Values from experiment

- BaFe2S4 (linear chain antiferromagnet): magnetic order (measured) antiferromagnetic
- Fe3S4 (Fd-3m, greigite, inverse spinel): magnetic order (measured) ferrimagnetic
- K2IrCl6 (Fm-3m, K2PtCl6 type): magnetic order (measured) antiferromagnetic
- Nd0.5Sr0.5MnO3 (CE-type, charge/orbital-ordered insulating state): magnetic order (measured) antiferromagnetic
- FeOOH (γ, lepidocrocite): magnetic order (measured) antiferromagnetic
- CrSe (non-collinear umbrella spin arrangement): magnetic order (measured) antiferromagnetic
- La0.7Sr0.3MnO3 (rhombohedrally distorted perovskite): magnetic order (measured) ferromagnetic
- CaMnO3 (G-type): magnetic order (measured) antiferromagnetic
- La0.7Ba0.2K0.1MnO3 (powder, rhombohedral perovskite): magnetic order (measured) ferromagnetic
- Ba0.1Sr0.9RuO3: magnetic order (measured) ferromagnetic
- Sr2IrO4 (I41/acd, layered perovskite, canted, with weak ferromagnetic component): magnetic order (measured) antiferromagnetic
- Ni3Mn (ordered): magnetic order (measured) ferromagnetic